Experimental results

| composition | melting point [°C], measured |
|---|---|
| CdTe | 1105 |
| YbCl2 | 723 |
| ErBr3 | 950 |
| FeB (orthorhombic) | 1658 |
| Zn8Cu5 | 833 |
| CoAs3 | 942 |
| Na2Se4 | 290 |
| Cu2GeSe3 (diamond type) | 770 |
| BaHBr (P4/nmm, PbFCl type) | 860 |
| Sc2O3 | 2491 |
| KAlSiO4 (kaliophilite) | 1750 |
| CaWO4 (scheelite) | 1620 |
| MoOF4 (P21/c) | 98 |
| Tl2PbSiS4 (incongruent) | 545 |
| CdIn2Se4 (incongruent) | 912 |
| Pb8O2(SO4)(Si4O13) (monoclinic, congruent) | 785 |
| Na2Te6 | 436 |
| P4O6 | 23.8 |
| SnBr4 | 30 |
| Ca10(PO4)6F2 (fluorapatite, congruent, approximate) | 1650 |
| Au (ccp) | 1063 |
| Ag0.943Au0.057 (solidus) | 965 |
| Hg(NO3)2(H2O)0.5 | 79 |
| BaMoO4 (I41/a, scheelite) | 1480 |
| MoO2Cl2 | 175 |
| GeH2Cl2 | -68 |
| Cs (Im-3m, bcc) | 28.61 |
| TlGaBr4 (β) | 196 |
| W2B5 | 2300 |
| Gd2Fe17 (incongruent) | 1355 |
| BaTiSi2O7 | 1250 |
| SrH2 | 1050 |